composition, source, Curie temperature [K]
Ga1.14Fe0.86O3, experimental, 167.5
La(Ni0.925Al0.075)13, experimental, 87
"FeGe (P213, B20, helimagnetic ground state)", experimental, 280
Sc3In, experimental, 7.5
Y2Co14B, experimental, 1012
"BaIrO3 (C2/m, 9R, approximate)", experimental, 180
Er0.187Ho0.813Rh4B4 (transition from reentrant superconducting state), experimental, 5
"Ho0.95Th0.05 (P63/mmc, hcp, from helix to structure with large basal ferromagnetic component)", experimental, 40
GdFe2, experimental, 790
"Sr1.85Eu0.15FeMoO6 (I4/m, polycrystal, tetragonal double perovskite)", experimental, 409
"Gd3Fe5O12 (garnet, approximate)", experimental, 563
Rb(Zn0.83Li0.10Mn0.07)4As3, experimental, 20
"Ho5Co6Sn18 (I41/acd, Tb5Rh6Sn18 type, further transitions at 40 K and 7.6 K)", experimental, 127
"MnCr2S3.75Se0.25 (Fd-3m, spinel)", experimental, 70
Dy (helical to ferromagnetic transition), experimental, 88
"Zn0.95Mn0.05O (film, PLD film on ZnO, depends on growth temperature)", experimental, 250
"Zr40Cu48Fe12 (amorphous, random ferromagnetic state)", experimental, 30
"Fe3O4 (magnetite, spinel)", experimental, 858
"Cu0.5Zn0.3Fe2.2O4 (heated in air, slowly cooled)", experimental, 558
Tb (ferromagnet to helix transition), experimental, 220
Gd, experimental, 292.15
NiCo2O4, experimental, 513
MnFeAs0.55P0.45 (first-order transition), experimental, 302
"Nd0.5Sr0.5MnO3 (Pnma, orthorhombic perovskite, GdFeO3 type, ferromagnetic only down to 158 K)", experimental, 255
K5V3F14 (chiolite type), experimental, 18
"Ga0.947Mn0.053As (film, low-temperature MBE grown)", experimental, 110
Sm2Fe23B3 (metastable cubic phase), experimental, 663
"Ga0.95Mn0.05As (film, low-temperature MBE grown)", experimental, 110
"Gd5Si2Ge2 (polycrystal, as-cast, first-order magnetostructural transition, zero field)", experimental, 277
"(Rh0.1Pd0.9)0.99Fe0.01 (Fm-3m, fcc)", experimental, 27
Mn3O4 (tetragonal spinel (c/a > 1)), experimental, 43
Er3Ni7B2 (P63/mmc), experimental, 7